{"formula": "PbO2", "source": "experimental", "pressure derivative of the bulk modulus": 3.8}
{"formula": "CsI (powder, isothermal)", "source": "experimental", "pressure derivative of the bulk modulus": 5.45}
{"formula": "Ti (P6/mmm, ω)", "source": "experimental", "pressure derivative of the bulk modulus": 3.8}
{"formula": "Mg2SiO4 (Imma, wadsleyite, adiabatic, 298 K)", "source": "experimental", "pressure derivative of the bulk modulus": 4.3}
{"formula": "(Mg0.85Fe0.11)2SiH0.16O4 (Fd-3m, ringwoodite, adiabatic modulus, hydrous, 298 K)", "source": "experimental", "pressure derivative of the bulk modulus": 5.3}
{"formula": "MgSiO3 (R-3, polycrystal, akimotoite (ilmenite type), third-order Birch-Murnaghan fit with bulk modulus fixed at 210 GPa, 298 K)", "source": "experimental", "pressure derivative of the bulk modulus": 5.6}
{"formula": "Fe3C (nonmagnetic high-pressure state, extrapolated to zero pressure, MgO pressure scale, 300 K)", "source": "experimental", "pressure derivative of the bulk modulus": 3.43}
{"formula": "KCl (adiabatic modulus, isothermal pressure derivative, 300 K)", "source": "experimental", "pressure derivative of the bulk modulus": 5.35}
{"formula": "NaAlSi2O6 (jadeite)", "source": "experimental", "pressure derivative of the bulk modulus": 3.4}
{"formula": "MgO (Fm-3m, periclase, adiabatic modulus, 298 K)", "source": "experimental", "pressure derivative of the bulk modulus": 4.5}
{"formula": "Ca3Al2Si3O12 (grossular, garnet)", "source": "experimental", "pressure derivative of the bulk modulus": 4.25}
{"formula": "GaAs (F-43m, zincblende)", "source": "experimental", "pressure derivative of the bulk modulus": 4.8}
{"formula": "C60 (sc, orientationally ordered, 152 K)", "source": "experimental", "pressure derivative of the bulk modulus": 16.2}
{"formula": "LaF3 (tysonite)", "source": "experimental", "pressure derivative of the bulk modulus": 4.5}
{"formula": "CeS (powder, isothermal)", "source": "experimental", "pressure derivative of the bulk modulus": 2.2}
{"formula": "CsI (Pm-3m, B2)", "source": "experimental", "pressure derivative of the bulk modulus": 6.9}
{"formula": "GaN (P63mc, powder, wurtzite, Murnaghan fit with B0 = 237 GPa, uncertainty 2)", "source": "experimental", "pressure derivative of the bulk modulus": 4.3}
{"formula": "Al2O3 (R-3c, α-Al2O3, adiabatic modulus, Hill average, 298 K)", "source": "experimental", "pressure derivative of the bulk modulus": 4.28}
{"formula": "InAs (F-43m, zincblende)", "source": "experimental", "pressure derivative of the bulk modulus": 4.9}
{"formula": "CsCl (Pm-3m)", "source": "experimental", "pressure derivative of the bulk modulus": 5.1}
{"formula": "NaBH4 (cubic)", "source": "experimental", "pressure derivative of the bulk modulus": 5}
{"formula": "CaO (Fm-3m, lime, adiabatic bulk modulus, isothermal pressure derivative)", "source": "experimental", "pressure derivative of the bulk modulus": 5.23}
{"formula": "Os (P63/mmc, hcp, isothermal, Birch-Murnaghan fit, non-hydrostatic compression, 298 K)", "source": "experimental", "pressure derivative of the bulk modulus": 5}
{"formula": "La", "source": "experimental", "pressure derivative of the bulk modulus": 1.6}
{"formula": "Mg0.06Fe0.94O (magnesiowüstite, isothermal, from equation-of-state fit)", "source": "experimental", "pressure derivative of the bulk modulus": 3.79}
{"formula": "Ca3Al2Si3O12 (adiabatic bulk modulus, 298 K)", "source": "experimental", "pressure derivative of the bulk modulus": 4.3}